Values from experiment

According to lab measurements, GaN (α, along c) has an electronic permittivity of 5.35.
According to lab measurements, CdTe has an electronic permittivity of 7.3.
According to lab measurements, GdP (Fm-3m, rocksalt, bound-electron part, free carriers subtracted, 298 K) has an electronic permittivity of 11.2.
According to lab measurements, TiO2 (rutile, along c, 298 K) has an electronic permittivity of 8.427.
In the laboratory, Pb0.94Mn0.06Se (extrapolated from reflectance) shows an electronic permittivity of 19.
According to lab measurements, Al2O3 (in the basal plane) has an electronic permittivity of 3.1.
According to lab measurements, PbTiO3 has an electronic permittivity of 6.25.
According to lab measurements, PbS (77 K) has an electronic permittivity of 19.
According to lab measurements, AlSb (cubic) has an electronic permittivity of 10.
According to lab measurements, KNbO3 (at 1060 nm, square of refractive index at 1.06 um) has an electronic permittivity of 4.5.
In the laboratory, CdTe shows an electronic permittivity of 7.13.
According to lab measurements, TlCl (square of refractive index, labelled sodium D line) has an electronic permittivity of 5.
According to lab measurements, KH2PO4 (at 500 nm, square of index near 500 nm, not long-wavelength limit, in the basal plane) has an electronic permittivity of 2.28.
In the laboratory, BN (P63/mmc, hexagonal, along a) shows an electronic permittivity of 4.95.
According to lab measurements, KAlSi3O8 (orthoclase (adularia), at optical frequencies, along c) has an electronic permittivity of 2.34.
In the laboratory, SrBi2Ta2O9 shows an electronic permittivity of 5.3.
In the laboratory, Bi2Se3 (in the basal plane, 15 K) shows an electronic permittivity of 29.
According to lab measurements, TiO2 (I41/amd, anatase, along a) has an electronic permittivity of 5.82.
According to lab measurements, AlSb (optical dielectric constant) has an electronic permittivity of 10.2.
According to lab measurements, LiF has an electronic permittivity of 1.92.
According to lab measurements, GaP (F-43m, zincblende, 298 K) has an electronic permittivity of 9.
In the laboratory, CdO (Fm-3m, cubic) shows an electronic permittivity of 5.3.
According to lab measurements, SnO2 (tetragonal, along c) has an electronic permittivity of 4.2.
According to lab measurements, Bi2Se3 (R-3m, in the basal plane) has an electronic permittivity of 25.
According to lab measurements, AlAs has an electronic permittivity of 8.2.
In the laboratory, ZrSiO4 (I41/amd, zircon, along c) shows an electronic permittivity of 3.8.
In the laboratory, NaCl (square of visible refractive index) shows an electronic permittivity of 2.25.
In the laboratory, CdTe shows an electronic permittivity of 7.21.
According to lab measurements, LiBr (table mostly at 300 K) has an electronic permittivity of 3.2.
According to lab measurements, GaAs (F-43m, zincblende, square of refractive index, 300 K) has an electronic permittivity of 10.9.
In the laboratory, HgTe shows an electronic permittivity of 14.4.
In the laboratory, CdS (P63mc, wurtzite, directional average) shows an electronic permittivity of 5.2.